Values from experiment

composition, source, defect level below the conduction band [eV]
"GaAs (deep donor level EL2, near midgap, for EL2 (As antisite-related defect))", measured, 0.76
"Si (approximate, charge transition disputed, for vacancy-antimony pair)", measured, 0.4
"GaN (acceptor, trap activation energy, 10 MeV electron-irradiated undoped n-type, for N interstitial)", measured, 1
"SrTiO3 (donor, in-gap state maximum, approximate, deeper of two levels, reduced crystal, for O vacancy)", measured, 1.11
"Si (single acceptor, n-type, for substitutional Co-H2 complex)", measured, 0.29
"Si (acceptor, negative-U, for oxygen-hydrogen (OH) complex)", measured, 0.68
"SiC (P63mc, 4H, donor, V4+/V5+, Si site, optical energy, for V)", measured, 1.73
"Si (Er-related deep trap, Er-implanted and annealed, for Er)", measured, 0.2
"SiO2 (amorphous, film, optical depth, Coulombic attractive electron trap, tentatively attributed to immobile Na ions, for Na)", measured, 2.4
"Si (acceptor, (0/-), substitutional, activation enthalpy, for Ni)", measured, 0.45
"Si (oxygen donor, shallower level, for O)", measured, 0.07
"GaAs (donor, approximate, for As antisite on Ga)", measured, 0.75
Si (for AgHx complex), measured, 0.09
"Si (donor, ground state, for Sb)", measured, 0.043
"Si (donor, 0/+ transition, bond-centred interstitial H (E3' centre), corrected for Poole-Frenkel effect, for H)", measured, 0.16
"Si (irradiated, for divacancy)", measured, 0.21
Si (for Co), measured, 0.535
"CdTe (double donor, Cd_i2+, for Cd interstitial)", measured, 0.61
"Ge (donor, for self-interstitial)", measured, 0.04
"C (diamond, donor, isolated substitutional, type Ib, for N)", measured, 1.7
"Si (donor, deeper level, for Mg)", measured, 0.2534
"Si (donor, for As)", measured, 0.056
"Y3Al5O12 (garnet, electron trap, thermal depth, Ce-doped, 92 K TSL peak, approximate, for Y antisite on Al site)", measured, 0.18
"GaAs (deep donor, thermal activation energy, for EL2)", measured, 0.75